{"formula": "Sb2Te3 (tunneling)", "source": "measured", "band gap [eV]": 0.25}
{"formula": "AgGaGe4S10 (orthorhombic, before annealing)", "source": "measured", "band gap [eV]": 2.9}
{"formula": "NaYb3GeS7 (hexagonal)", "source": "measured", "band gap [eV]": 2.18}
{"formula": "Cu2ZnSiS4 (Pmn21, wurtz-stannite, indirect, E parallel to c, extrapolated to 0 K, 0 K)", "source": "measured", "band gap [eV]": 3.1}
{"formula": "Mg2Ge (polycrystal, thermal gap, extrapolated to 0 K, 0 K)", "source": "measured", "band gap [eV]": 0.55}
{"formula": "CuInSe2 (chalcopyrite, direct)", "source": "measured", "band gap [eV]": 1.01}
{"formula": "InSb (cubic, direct, fit extrapolated to 0 K, 0 K)", "source": "measured", "band gap [eV]": 0.23}
{"formula": "InSb (298 K)", "source": "measured", "band gap [eV]": 0.18}
{"formula": "GaSb (extrapolated to 0 K, 0 K)", "source": "measured", "band gap [eV]": 0.8}
{"formula": "HfSiO4 (film, ALD film from alternating HfO2 and SiO2 layers, approximate)", "source": "measured", "band gap [eV]": 7.0}
{"formula": "SiC (P63mc, 4H, indirect, exciton energy gap, optical transmission, 4 K)", "source": "measured", "band gap [eV]": 3.27}
{"formula": "GaP (300 K)", "source": "measured", "band gap [eV]": 2.4}
{"formula": "Te (77 K)", "source": "measured", "band gap [eV]": 0.33}
{"formula": "NaCl (298 K)", "source": "measured", "band gap [eV]": 8.6}
{"formula": "Cs2AgBiBr6 (double perovskite, indirect, approximate)", "source": "measured", "band gap [eV]": 2.1}
{"formula": "La5Ti2AgS5O7", "source": "measured", "band gap [eV]": 2.2}